{"formula": "PbTe (rock salt)", "source": "measured", "melting point [°C]": 924}
{"formula": "CeC2 (congruent)", "source": "measured", "melting point [°C]": 2290}
{"formula": "WCl6", "source": "measured", "melting point [°C]": 281.5}
{"formula": "BSi3N2Cl9", "source": "measured", "melting point [°C]": 65}
{"formula": "MnSi1.75", "source": "measured", "melting point [°C]": 1152}
{"formula": "MnF2", "source": "measured", "melting point [°C]": 892}
{"formula": "ClO2 (solid)", "source": "measured", "melting point [°C]": -59.5}
{"formula": "Al2O3", "source": "measured", "melting point [°C]": 2055}